Experimental results

- Bi2S3 (at 600 nm, bismuthinite, minimum): reflectance (lab-measured) 37 %